Values from experiment

When C (graphite, approximate, graphite materials, 300 K) is measured, the heat capacity is 8.65 J/(mol K).
When Be (I-70H grade) is measured, the heat capacity is 17.39 J/(mol K).
When TiC (ceramic, 293 K) is measured, the heat capacity is 32.6 J/(mol K).
Researchers measured ZrBe13 (303.15 K) and found that its heat capacity is 241 J/(mol K).
Researchers measured CaCO3 (R-3c, calcite, 293 K) and found that its heat capacity is 79.5 J/(mol K).
Researchers measured Cu2Se (below 110 C transition, 293 K) and found that its heat capacity is 90.27 J/(mol K).
Researchers measured CuGe2P3 (smoothed by fit to measured data, 300 K) and found that its heat capacity is 122 J/(mol K).
Researchers measured PbO (mean over 0 to 100 C, 273 to 373 K) and found that its heat capacity is 51.4 J/(mol K).
When Yb2O3 (cubic, 293 K) is measured, the heat capacity is 120 J/(mol K).
Researchers measured Fe2O3 (hematite, 295 K) and found that its heat capacity is 99 J/(mol K).
Researchers measured Th (273 K) and found that its heat capacity is 26.2 J/(mol K).
When KMg3AlSi3O10F2 (298.15 K) is measured, the heat capacity is 342.4 J/(mol K).
Researchers measured Hg(CN)2 (mean over the temperature range, 284 to 319 K) and found that its heat capacity is 106 J/(mol K).
Researchers measured C (Fd-3m, diamond) and found that its heat capacity is 6.208 J/(mol K).
Researchers measured Fe (ingot iron, commercial purity, 298 K) and found that its heat capacity is 25.2 J/(mol K).
When Ge (298 K) is measured, the heat capacity is 23.4 J/(mol K).